Reported measurements

Q: What static permittivity has been measured for SrTiO3 (Fe and V co-doped, about 0.01 wt%, 300 K)?
A: 220.

Q: What static permittivity has been measured for ZnSe (300 K)?
A: 8.4.

Q: What static permittivity has been measured for La(Zn0.5Ti0.5)O3 (ceramic, at microwave frequency, sol-gel derived)?
A: 30.

Task: give the experimental result for Ba2Ti9O20 (ceramic, at 4.5 GHz).
Answer: static permittivity 36

Task: give the experimental result for SrF2 (at 8.5 GHz, 300 K).
Answer: static permittivity 6.45

Q: What static permittivity has been measured for BaSm1.8La0.2Ti5O14 (ceramic, microwave frequency)?
A: 90.7.

Task: give the experimental result for InSb (77 K).
Answer: static permittivity 17.78

Task: give the experimental result for SrTiO3 (10 K).
Answer: static permittivity 12000